{"formula": "EuS (Fm-3m, at the 4f-5d absorption edge)", "source": "experimental", "refractive index": 2.42}
{"formula": "SnO2 (film, at 633 nm, sputtered in Ar and 5% O2, 87.5 nm thick)", "source": "experimental", "refractive index": 1.86}
{"formula": "CaF2 (bulk value)", "source": "experimental", "refractive index": 1.434}
{"formula": "Na3AlF6 (at 589 nm, cryolite, greatest principal value)", "source": "experimental", "refractive index": 1.3396}
{"formula": "Ca4O3Br2(H2O)15 (at 589 nm, middle principal value)", "source": "experimental", "refractive index": 1.555}
{"formula": "K2MnF5 (at 656 nm, middle principal value)", "source": "experimental", "refractive index": 1.434}
{"formula": "CaAl2Si2O8 (P-1, at 589 nm, anorthite, low temperature modification, synthetic, least principal value)", "source": "experimental", "refractive index": 1.575}
{"formula": "CaCO3 (R-3c, calcite, in the basal plane)", "source": "experimental", "refractive index": 1.6343}
{"formula": "ZnSe (at 6020 nm)", "source": "experimental", "refractive index": 2.425}
{"formula": "ZnSiF6(H2O)6 (R-3, at 589 nm, greatest principal value)", "source": "experimental", "refractive index": 1.3956}
{"formula": "Al2O3 (sapphire, Ti-doped (0.02-0.45 wt% Ti2O3))", "source": "experimental", "refractive index": 1.76}
{"formula": "Na2SO3 (single listed value)", "source": "experimental", "refractive index": 1.565}
{"formula": "Na4B10O17(H2O)7 (at 589 nm, ezcurrite, middle principal value)", "source": "experimental", "refractive index": 1.507}
{"formula": "TiO2 (P42/mnm, at 589 nm, rutile, least principal value, 293 K)", "source": "experimental", "refractive index": 2.609}
{"formula": "GaSb (at 10600 nm, 298 K)", "source": "experimental", "refractive index": 3.8}
{"formula": "Be3Al2Si6O18 (at 589 nm, beryl, purest synthetic, low alkali, greatest principal value)", "source": "experimental", "refractive index": 1.563}
{"formula": "CaZn2(AsO4)2(H2O) (C2/c, at 589 nm, prosperite, least principal value)", "source": "experimental", "refractive index": 1.746}
{"formula": "CsLu(SO4)2(H2O)4 (P21/c, at 665 nm, least principal value)", "source": "experimental", "refractive index": 1.534}
{"formula": "K2S2O6 (at 589 nm, trigonal, in the basal plane)", "source": "experimental", "refractive index": 1.455}
{"formula": "MgAsO3(OH)(H2O)7 (C2/c, at 589 nm, rösslerite, monoclinic, middle principal value)", "source": "experimental", "refractive index": 1.507}
{"formula": "MgO (at 589 nm)", "source": "experimental", "refractive index": 1.74}
{"formula": "NaF (film, at 248 nm)", "source": "experimental", "refractive index": 1.35}
{"formula": "Na19.4Al19.6Si28.4O96(H2O)14.2 (Ia-3d, powder, at 589 nm, analcite, 298 K)", "source": "experimental", "refractive index": 1.494}
{"formula": "Ca(IO3)2(H2O)6 (at 1064 nm, greatest principal value)", "source": "experimental", "refractive index": 1.653}